Laboratory data

composition, source, Schottky barrier for holes [eV]
"SiC (P63mc, (0001) face, 4H, annealed at 500 C, with Ti0.58W0.42)", experimental, 1.7
"C (Fd-3m, diamond, intrinsic CVD layer on p+ substrate, oxygen-terminated, approximate thermionic emission analysis, with Au, 298 K)", experimental, 0.98
"CdTe (p-type, with Au)", experimental, 0.73
"CdTe (interface Fermi level relative to valence-band maximum, with Au)", experimental, 0.73
"Si (p-type, thin PtSi film, detector array, with PtSi)", experimental, 0.26
"Si (p-type Si, with PtSi)", experimental, 0.22
"InAs (interface Fermi level above valence band maximum, with Au)", experimental, 0.47
"GaAs (p-type, no Ga interlayer, with Sb)", experimental, 0.66
"MgO (insulating MgO film, Fermi level to MgO valence band, with Fe)", experimental, 4
"Si (with Pb, 300 K)", experimental, 0.55
"Si (polycrystalline CoSi2 film, lightly doped p-type Si, with CoSi2, 100 K)", experimental, 0.45
"GaN (p-GaN, conventionally cleaned, Au-capped Pt, effective barrier, ideality factor about 2, with Pt)", experimental, 0.49
"InP (vacuum cleaved, with Au, 77 K)", experimental, 0.78
"Si (p-type, typical value, with Al)", experimental, 0.58
"Si ((001) face, laterally homogeneous, image-force corrected, with Ir)", experimental, 0.25
"C (Fd-3m, (001) face, diamond, vacuum annealed up to 1200 C, with Ni)", experimental, 0.8